Researchers measured Cd3Hg and found that its unit cell is a = 16.56 Å, c = 12.11 Å. Researchers measured Mn1.34Sn6.66Bi8Se20 (monoclinic) and found that its unit cell is a = 13.65 Å, b = 4.17 Å, c = 17.46 Å. Researchers measured MgNi2 (hP24) and found that its unit cell is a = 4.81 Å. When CdMoTeO6 (tetragonal) is measured, the unit cell is c = 9.06 Å.